Laboratory data

As measured, TaN is found to have a microindentation hardness of 32.36 GPa.
B4C was studied experimentally, and its microindentation hardness equals 30 GPa.
Mo2C was studied experimentally, and its microindentation hardness equals 14.79 GPa.
TaB2 was studied experimentally, and its microindentation hardness equals 17 GPa.
ZnSe was studied experimentally, and its microindentation hardness equals 1.35 GPa.
As measured, Mo2N (film, 50 g load, nitride layer grown on Mo in ammonia at 950-1130 C) is found to have a microindentation hardness of 20 GPa.
As measured, ZrB2 (ceramic) is found to have a microindentation hardness of 22.05 GPa.